Measured properties

Experiment gives NdVO4 (I41/amd, ZrSiO4 type) a unit cell of a = 7.31 Å, c = 6.42 Å.
Experiments find that Na5Tm9F32 (orthorhombic) has a unit cell of a = 5.49 Å, b = 38.84 Å, c = 7.77 Å.
Experiments find that (NH4)3Rh(NO2)6 (J2_1 or related) has a unit cell of a = 10.93 Å.
Experiments find that CsPdScF6 (Fd-3m, RbNiCrF6 type) has a unit cell of a = 10.82 Å.
Experiments find that PbS (Fm-3m, rock salt, 300 K) has a unit cell of a = 5.93 Å.
Experiments find that GaN (P63mc, film, 1e+17 carriers per cm³, wurtzite, n-type, strained homoepitaxial layer, along a, 298 K) has a unit cell of a = 3.19 Å.
Experiments find that Sn0.88Ge0.12Te (Fm-3m, rock-salt (Fm-3m)) has a unit cell of a = 6.27 Å.
Experiments find that Ti (Im-3m, β, bcc, above 882 C) has a unit cell of a = 3.31 Å.
Experiment gives Yb2C3 a unit cell of a = 8.08 Å.
Experiments find that Al2LiMn3O9(H2O)3 (lithiophorite, monoclinic, synthetic, supercell with tripled b) has a unit cell of a = 5.06 Å, b = 8.7 Å, c = 9.61 Å.
Experiments find that ZrO2 (monoclinic) has a unit cell of a = 5.14 Å, b = 5.21 Å, c = 5.31 Å.
Experiments find that Mg2(CO3)Cl(OH)(H2O)2.5 (chlorartinite) has a unit cell of a = 23.16 Å, c = 7.22 Å.